Values from experiment

- Cu0.886Mn0.114 (332 K): thermal conductivity (measured) 27.2 W/(m K)